Reported measurements

composition & method & refractive index \\
\hline
Ni3(AsO4)2(H2O)8 (at 589 nm, annabergite, least principal value) & experiment & 1.622 \\
As2O3 (at 589 nm, claudetite, along c) & experiment & 1.92 \\
Al2Si2O5(OH)4 (at 589 nm, kaolinite, greatest principal value) & experiment & 1.56 \\
CaSO4 (anhydrite, listed as ordinary, least principal value) & experiment & 1.577 \\